Measured properties

Task: give the experimental result for Eu2(WO4)3 (monoclinic).
Answer: unit cell a = 11.4 Å, b = 11.43 Å, c = 7.65 Å

Task: give the experimental result for Pb(Mg0.33Nb0.67)O3 (perovskite).
Answer: unit cell a = 4.041 Å

Task: give the experimental result for Bi2Sr2Ca2Cu3O10 (Bi2223).
Answer: unit cell c = 37.1 Å

Task: give the experimental result for GdBa2Cu3O7.08 (orthorhombic 123).
Answer: unit cell a = 3.84 Å, b = 3.899 Å, c = 11.703 Å

Task: give the experimental result for In2Se3 (layered, layered structure, many polytypes).
Answer: unit cell a = 4.025 Å

Q: What unit cell has been measured for Pr(OH)3 (P63/m, Y(OH)3 type)?
A: a = 6.48 Å, c = 3.77 Å.

Task: give the experimental result for Ca6Al12Si24O72(H2O)36 (R-3m, chabazite).
Answer: unit cell a = 13.803 Å, c = 15.075 Å

Task: give the experimental result for PuAl2 (Fd-3m, Cu2Mg type, Pu-rich).
Answer: unit cell a = 7.838 Å